Experimental results

composition	unit cell (experimental)
FePd3 (Pm-3m, powder, AuCu3 type, ordered, long-time annealed, before hydrogen uptake, 298 K)	a = 3.85 Å
RbClO4 (F-43m, cubic H0_5, high-temperature phase, stable above 279 C)	a = 7.7 Å
PbCd0.33Mn0.33W0.33O3 (monoclinic distorted perovskite, perovskite subcell)	a = 4.14 Å, b = 4.07 Å, c = 4.14 Å
P14Pt72Tl14 (P4/mmm, powder, AsPd5Tl type)	a = 3.95 Å, c = 7.08 Å
Ni0.724P0.203Sn0.073 (Fm-3m, C6Cr23 type, composition from microprobe)	a = 11.12 Å
Al4.58V0.14Si1.29O9.71 (mullite, 3.5 wt% V2O4)	a = 7.55 Å, b = 7.7 Å, c = 2.89 Å
CuLaW2O8 (α-LiPrW2O8 type)	a = 7.59 Å, b = 8.08 Å, c = 7.27 Å
Nb3Bi (Pm-3n, A15, high-pressure synthesised)	a = 5.32 Å